Laboratory data

As measured, CrBr3 (for Cr-Br) is found to have a bond length of 2.6 Å.
Be (cph, for Be-Be) was studied experimentally, and its bond length equals 2.2 Å.
As measured, SrCuO2 (Cmcm, for Cu-O) is found to have a bond length of 1.9 Å.
CdS (longer of two listed distances, for Cd-S) was studied experimentally, and its bond length equals 2.5 Å.
As measured, BaFe2S4 (for Fe-S) is found to have a bond length of 2.3 Å.
HgTe (F-43m, zincblende, from lattice constant, for Hg-Te, 298 K) was studied experimentally, and its bond length equals 2.8 Å.
RbCl (for Rb-Cl, 298 K) was studied experimentally, and its bond length equals 3.3 Å.
As2S3 (amorphous, for As-S) was studied experimentally, and its bond length equals 2.3 Å.
UAsTe (I4/mmm, UGeTe type, for U-As) was studied experimentally, and its bond length equals 2.9 Å.
ZnPS3 (C2/m, for P-S) was studied experimentally, and its bond length equals 2 Å.
LiBO2 (γ, mean over BO4 tetrahedra, for B-O) was studied experimentally, and its bond length equals 1.5 Å.
LaCrO3 (perovskite, for Cr-O) was studied experimentally, and its bond length equals 1.9 Å.
CoHg(SCN)4 (for Co-N) was studied experimentally, and its bond length equals 1.9 Å.
NH4H2PO4 (hydrogen-bond donor-acceptor distance, for O-O) was studied experimentally, and its bond length equals 2.5 Å.
As measured, Tl2Ba2CuO6 (I4/mmm, tetragonal Tl-2201, as-grown, non-superconducting, for Cu-O) is found to have a bond length of 1.9 Å.
As measured, HgF2 (Fm-3m, fluorite, for Hg-F) is found to have a bond length of 2.4 Å.